Reported measurements

As measured, Ir is found to have a Grüneisen parameter of 1.97.

Ni (zero-pressure value) was studied experimentally, and its Grüneisen parameter equals 1.93.

Nb (bcc) was studied experimentally, and its Grüneisen parameter equals 1.6.

As measured, Al (Fm-3m, fcc) is found to have a Grüneisen parameter of 2.17.

Cu (298 K) was studied experimentally, and its Grüneisen parameter equals 1.98.

As measured, NaI is found to have a Grüneisen parameter of 1.74.

AgBr (from thermal expansion, compressibility and heat capacity) was studied experimentally, and its Grüneisen parameter equals 2.1.

LiBr (Fm-3m, rock salt, 300 K) was studied experimentally, and its Grüneisen parameter equals 1.834.